Laboratory data

## CaSO4 (Cmcm, anhydrite, specific gravity relative to water)
Measured results
density: 2.9 g/cm³

## Nb3Ge
Measured results
density: 8.5 g/cm³

## Mn3O4 (tetragonal)
Measured results
density: 4.9 g/cm³

## CaMg(CO3)2 (R-3, dolomite, specific gravity)
Measured results
density: 2.8 g/cm³

## As2Se3 (amorphous)
Measured results
density: 4.7 g/cm³

## Co2ZrSn (Fm-3m, AlCu2Mn type, X-ray density)
Measured results
density: 9 g/cm³

## Hg3TeCl4 (orthorhombic)
Measured results
density: 6.5 g/cm³

## InP
Measured results
density: 4.8 g/cm³

## Cs2Al(NO3)5 (P3121)
Measured results
density: 2.7 g/cm³

## MnSO4(H2O) (C2/c, szmikite, from X-ray cell)
Measured results
density: 2.9 g/cm³

## CaMg(CO3)2 (dolomite, from specific gravity)
Measured results
density: 2.9 g/cm³

## SrSeO4
Measured results
density: 4.2 g/cm³

## CuCr2Te4 (Fd-3m, spinel)
Measured results
density: 6.7 g/cm³

## TaB (ceramic, listed as bulk density)
Measured results
density: 14 g/cm³

## FeSi2
Measured results
density: 4.8 g/cm³

## Mg2SiO4 (Fd-3m, γ, spinel type, X-ray density)
Measured results
density: 3.6 g/cm³

## GeSe (orthorhombic, 298 K)
Measured results
density: 5.6 g/cm³

## ZnI2 (R-3m, trigonal R-3m)
Measured results
density: 4.7 g/cm³

## MoF5 (monoclinic, 298 K)
Measured results
density: 3.5 g/cm³

## Sb (gray, from specific gravity, 293 K)
Measured results
density: 6.7 g/cm³

## CuP2 (monoclinic crystals)
Measured results
density: 4.2 g/cm³

## Sn (white tin (tetragonal))
Measured results
density: 7.3 g/cm³

## Ag2S (293 to 298 K)
Measured results
density: 7.3 g/cm³

## TeI4 (orthorhombic, X-ray density)
Measured results
density: 5.1 g/cm³

## PbCl2 (orthorhombic)
Measured results
density: 6 g/cm³

## NOClO4(H2O) (solid)
Measured results
density: 2.2 g/cm³

## MnWO4
Measured results
density: 7.1 g/cm³

## CdEr4S7 (C2/m, monoclinic)
Measured results
density: 6.6 g/cm³

## Al5(CO3)(OH)13(H2O)5 (scarbroite, directly measured)
Measured results
density: 2 g/cm³

## CaSi (orthorhombic)
Measured results
density: 2.4 g/cm³

## NiSO4(H2O)7 (P212121, morenosite)
Measured results
density: 1.9 g/cm³

## TaBe12
Measured results
density: 4.2 g/cm³